- Fe3C (α, 298 K): standard entropy (measured) 24.2 cal/(mol K)
- GaCl3 (298.15 K): standard entropy (measured) 34 cal/(mol K)
- NbCl3 (298 K): standard entropy (measured) 35.2 cal/(mol K)
- VI2 (P-3m1, CdI2 type, 298 K): standard entropy (measured) 32 cal/(mol K)
- ZrBr3 (298 K): standard entropy (measured) 41.14 cal/(mol K)
- UO2 (fcc cubic): standard entropy (measured) 18.63 cal/(mol K)
- RbCN (298 K): standard entropy (measured) 33.67 cal/(mol K)
- B (crystalline, 298.15 K): standard entropy (measured) 1.402 cal/(mol K)
- Rh (fcc, 298 K): standard entropy (measured) 7.53 cal/(mol K)
- CaAl2Si2O8 (anorthite, 298 K): standard entropy (measured) 48.4 cal/(mol K)
- NaAlSi2O6 (C2/c, jadeite, 298 K): standard entropy (measured) 31.8 cal/(mol K)
- AlI3 (298 K): standard entropy (measured) 48 cal/(mol K)
- As2O5 (298 K): standard entropy (measured) 25.2 cal/(mol K)
- Pb3O4 (298 K): standard entropy (measured) 50.66 cal/(mol K)
- MnCl2(H2O)4 (298 K): standard entropy (measured) 72.5 cal/(mol K)
- K (Na type, 298 K): standard entropy (measured) 15.46 cal/(mol K)